Laboratory data

| composition | hyperfine field [T], measured |
|---|---|
| FeNi (P4/mmm, L1_0, ordered taenite lamellae, Cape York meteorite, for Fe) | 28.8 |
| Fe2O3 (maghemite (γ), B (octahedral) site, for Fe, 450 K) | 46.5 |
| BaCo2Si2O7 (Co site 1 or 2 (assignment ambiguous), ordered state, for Co) | 10.3 |
| Fe4SiO5(OH)4 (cronstedtite, tetrahedral Fe3+ site, for Fe, 4 K) | 40.6 |
| Fe(OH)3(H2O)0.9 (amorphous, amorphous ferric gel, for Fe, 4.2 K) | 45.8 |
| BaCo0.2Zn0.2Ti0.4Fe11.2O19 (P63/mmc, polycrystal, M-type hexaferrite (magnetoplumbite), 4f1 and 2a sites fitted together, for Fe, 298 K) | 47.4 |
| BaFe12O19 (powder, hexaferrite, 4f2 site, for Fe, 300 K) | 51.6 |
| CuFe2O4 (tetragonal, sextet with the larger isomer shift, for Fe) | 50.5 |